Reported measurements

## Si (for Ga)
Measured results
diffusion prefactor D0: 40 cm²/s

## Si (low dopant concentration, below 1e18 cm-3, for Sb)
Measured results
diffusion prefactor D0: 0.214 cm²/s

## Ti (α, volume diffusion, cast Ti, for Be)
Measured results
diffusion prefactor D0: 14000 cm²/s

## PbS (Fm-3m, rock-salt, for Cu, 373 to 773 K)
Measured results
diffusion prefactor D0: 0.005 cm²/s